## CeRu2Si1.2Ge0.8 (I4/mmm, ThCr2Si2 type)
Measured results
magnetic order: antiferromagnetic

## Nd2S3 (α, one of two Nd sites, below 2.75 K)
Measured results
magnetic order: antiferromagnetic

## CaMnO3 (G-type with weak ferromagnetic component)
Measured results
magnetic order: antiferromagnetic

## CrMn2O4 (tetragonal spinel)
Measured results
magnetic order: ferrimagnetic

## Zr40Cu54Gd6 (amorphous)
Measured results
magnetic order: ferromagnetic

## EuErCuSe3
Measured results
magnetic order: ferrimagnetic

## Gd4.25Pr0.75Si3.2Sn0.8 (Pnma, polycrystal, Gd5Si4 type orthorhombic, observed just below Curie temperature; minor GdSi-type phase present)
Measured results
magnetic order: ferromagnetic

## CePt2Sn2
Measured results
magnetic order: antiferromagnetic

## YMnO3 (P63cm, hexagonal, Mn spins)
Measured results
magnetic order: antiferromagnetic

## ThMn2
Measured results
magnetic order: antiferromagnetic

## BiFeO3 (distorted perovskite, long-period cycloid)
Measured results
magnetic order: antiferromagnetic

## NiI2 (R-3m)
Measured results
magnetic order: antiferromagnetic

## SmNiO3 (P21/c, distorted perovskite, monoclinic P21/n)
Measured results
magnetic order: antiferromagnetic

## Rh2Mn1.12Sb0.88 (tetragonally distorted L2_1 Heusler)
Measured results
magnetic order: ferromagnetic

## (Gd0.165Co0.835)0.846Mo0.154 (amorphous)
Measured results
magnetic order: ferrimagnetic

## GdBrH2
Measured results
magnetic order: antiferromagnetic

## PrOs4As12 (Im-3, filled skutterudite, zero field)
Measured results
magnetic order: antiferromagnetic

## FeNbO4 (ceramic)
Measured results
magnetic order: antiferromagnetic

## K2IrCl6 (Type 3A magnetic structure)
Measured results
magnetic order: antiferromagnetic

## La0.83Sr0.17MnO3
Measured results
magnetic order: ferromagnetic

## GaV5Se9 (powder)
Measured results
magnetic order: ferromagnetic

## GdNi
Measured results
magnetic order: ferrimagnetic

## Ir0.22Mn0.78
Measured results
magnetic order: antiferromagnetic

## SrTcO3 (Pnma, orthorhombic perovskite, G-type)
Measured results
magnetic order: antiferromagnetic

## NpP (sinusoidally modulated moment, repeat of 3 unit cells)
Measured results
magnetic order: antiferromagnetic

## Fe4N (γ', 298 K)
Measured results
magnetic order: ferromagnetic

## K2IrCl6 (Fm-3m, type III, below the transition temperature)
Measured results
magnetic order: antiferromagnetic

## BiFeO3 (R3c, canted, weak net moment)
Measured results
magnetic order: antiferromagnetic

## Gd2(SO4)3(H2O)8
Measured results
magnetic order: antiferromagnetic

## La0.67Sr0.33MnO3 (perovskite)
Measured results
magnetic order: ferromagnetic

## LaFeO3 (perovskite)
Measured results
magnetic order: antiferromagnetic

## Tm (P63/mmc, hcp, antiphase layer sequence, 4.2 K)
Measured results
magnetic order: ferrimagnetic